Laboratory data

Q: What linear thermal expansion coefficient has been measured for FeOOH (goethite, along c, 298 K)?
A: 4.6 10⁻⁶/K.

Task: give the experimental result for TaB2 (1300 to 2300 K).
Answer: linear thermal expansion coefficient 8.4 10⁻⁶/K